Reported measurements

Experiment gives MgO (isothermal) a pressure derivative of the bulk modulus of 4.56.